Values from experiment

By experiment, one obtains for ZnO (wurtzite) a piezoelectric coefficient d33 of 11.67 pC/N.